Measurements on SnO2 (P42/mnm, rutile, donor, for oxygen deficiency) yield a defect level below the conduction band of 0.1 eV.
By experiment, one obtains for CdS (donor, undoped n-type, assignment to excess Cd probable, for excess Cd) a defect level below the conduction band of 0.021 eV.
Measurements on Si (for Pt) yield a defect level below the conduction band of 0.25 eV.
Measurements on GaAs (donor, for S, 4 K) yield a defect level below the conduction band of 0.006 eV.
By experiment, one obtains for SiC (P63mc, film, 4H, likely acceptor, for Cr) a defect level below the conduction band of 0.74 eV.
Measurements on Si (acceptor (-/0), off-centre substitutional site, for O) yield a defect level below the conduction band of 0.16 eV.
Measurements on Si (light-induced recombination centre, for boron-oxygen complex) yield a defect level below the conduction band of 0.41 eV.
Measurements on Si (acceptor, for B interstitial) yield a defect level below the conduction band of 0.45 eV.
By experiment, one obtains for Si (for Pd) a defect level below the conduction band of 0.22 eV.
Measurements on GaN (film, deep acceptor, from Fermi level pinning, for Fe) yield a defect level below the conduction band of 0.5 eV.
By experiment, one obtains for C (Fd-3m, diamond, optical absorption threshold to conduction band, for A aggregate of nitrogen) a defect level below the conduction band of 3.9 eV.
By experiment, one obtains for Si (donor, for Au) a defect level below the conduction band of 0.83 eV.
By experiment, one obtains for InP (film, electron trap, n-type, MBE-grown, for P vacancy-Fe complex) a defect level below the conduction band of 0.43 eV.
Measurements on SiC (4H, irradiated n-type, tentative assignment, for divacancy) yield a defect level below the conduction band of 0.96 eV.
By experiment, one obtains for GaP (isoelectronic electron trap, for nearest-neighbour Zn-O pair) a defect level below the conduction band of 0.3 eV.
Measurements on Si (acceptor, for divacancy) yield a defect level below the conduction band of 0.43 eV.